Experimental results

Ge10Rh4Y5 (Sc5Co4Si10 type) | experimental | superconducting temperature 1.35 K
SbSn | experimental | superconducting temperature 2.37 K
BaFe1.85Co0.15As2 (optimally doped, approximate) | experimental | superconducting temperature 25 K
ThN (cubic) | experimental | superconducting temperature 3.2 K
Bi (film, approximate, film about 0.01 micron thick) | experimental | superconducting temperature 6 K
Be5Pt | experimental | superconducting temperature 2.3 K
MgB2 (film, MBE-grown on ZnO (0001) with 15 nm Ti buffer layer) | experimental | superconducting temperature 36 K
Cr (Im-3m, film, bcc, thin film only, not bulk) | experimental | superconducting temperature 1.5 K